Measured properties

In the laboratory, NH4N3 (solid) shows a density of 1.35 g/cm³.
In the laboratory, Ni0.728Fe0.312Si1.93 (ξ) shows a density of 4.96 g/cm³.
According to lab measurements, H2SeO4(H2O) (288 K) has a density of 2.627 g/cm³.
In the laboratory, SrS2O6(H2O)4 (P62, hexagonal) shows a density of 2.373 g/cm³.
According to lab measurements, SrMg0.5Re0.5O3 (perovskite, from unit-cell volume) has a density of 6.488 g/cm³.
According to lab measurements, Mo2B (tetragonal, theoretical density from lattice) has a density of 9.23 g/cm³.
In the laboratory, NH4NO3 (tetragonal, stable 84 to 125 C) shows a density of 1.666 g/cm³.
According to lab measurements, KNa3Al4Si4O16 (nepheline, hexagonal, 298 K) has a density of 2.571 g/cm³.
In the laboratory, Tl4SnS4 (monoclinic, calculated from X-ray cell) shows a density of 6.8 g/cm³.
In the laboratory, Cr3Si shows a density of 6.45 g/cm³.
In the laboratory, Cr3C2 (orthorhombic, theoretical (fully dense)) shows a density of 6.66 g/cm³.
In the laboratory, CuZn7(OH)13(SiO(OH)3SO4) (bechererite, calculated from X-ray cell) shows a density of 3.51 g/cm³.
According to lab measurements, HoB66 (cubic) has a density of 2.74 g/cm³.
According to lab measurements, Be3Al2Si6O18 (P6/mcc, beryl, approximate average specific gravity of gem material) has a density of 2.7 g/cm³.
In the laboratory, Na2Ge4O9 (P63/m) shows a density of 4.435 g/cm³.
According to lab measurements, Sm(BrO3)3(H2O)9 (hexagonal) has a density of 2.845 g/cm³.
According to lab measurements, Ce (fcc, 298 K) has a density of 6.78 g/cm³.
According to lab measurements, MgAl2O4 (Fd-3m, spinel, natural spinel, 943 K) has a density of 3.518 g/cm³.
According to lab measurements, MgHPO4(H2O)3 (newberyite, 288 K) has a density of 2.123 g/cm³.
In the laboratory, Ca(UO2)4(PO4)2(OH)4(H2O)7 (Cmcm, phosphuranylite, approximate value) shows a density of 4.1 g/cm³.
According to lab measurements, KTiMn2Fe2(PO4)4(OH)3(H2O)15 (matveevite, measured specific gravity) has a density of 2.32 g/cm³.
In the laboratory, MgY2S4 (Pnma, α, Yb3S4 type, low-temperature modification) shows a density of 3.64 g/cm³.
In the laboratory, KAl2(PO4)2(OH)(H2O)3.5 (minyulite, specific gravity of mineral) shows a density of 2.45 g/cm³.
According to lab measurements, K (cubic, 298 K) has a density of 0.851 g/cm³.
According to lab measurements, WOCl2 has a density of 5.92 g/cm³.
In the laboratory, Al (printed as relative density) shows a density of 2.7 g/cm³.
In the laboratory, Cs2KVF6 (Fm-3m, powder, elpasolite) shows a density of 4.2 g/cm³.
According to lab measurements, Mg3(PO4)2(H2O)8 (P21/c, bobierrite, synthetic) has a density of 2.195 g/cm³.
According to lab measurements, SrTiO3 (tausonite, cubic perovskite) has a density of 5.12 g/cm³.
In the laboratory, Fe6(PO4)4(OH)5(H2O)4 (C2/c, beraunite, measured specific gravity) shows a density of 3 g/cm³.
According to lab measurements, H6TeO6 has a density of 3.1 g/cm³.
According to lab measurements, Cu (deoxidized copper, 99.9+% Cu, 293 K) has a density of 8.91 g/cm³.